Some typical values of the gap are 0 eV for Cu₂MnAl and 2.24 eV for Mn0.5Cd0.5S.